Laboratory data

Cs2Ce(SO4)3(H2O) (P21/c, monoclinic, least principal value) by measurement -> refractive index 1.59
InN (infrared) by measurement -> refractive index 2.9
HCaAsO4(H2O)2 (at 589 nm, middle principal value) by measurement -> refractive index 1.589
Na0.2Ca0.8Al1.8Si2.2O8 (at 589 nm, plagioclase (bytownite), low-temperature, least principal value) by measurement -> refractive index 1.5671
C (at 633 nm, graphite, along c) by measurement -> refractive index 2.01
KCa4(Si4O10)2F(H2O)8 (at 589 nm, apophyllite, single listed value) by measurement -> refractive index 1.54
SiO2 (amorphous, film, PECVD at 300 C) by measurement -> refractive index 1.48
LiNbO3 (at 1064.2 nm, Li-rich, Li/Nb = 0.996, vapour transport equilibrated, along c, 298 K) by measurement -> refractive index 2.144